The bandgap of dinickel phosphide is 0 eV, as it is metallic.

TaNi2Al has no bandgap: it is a metal.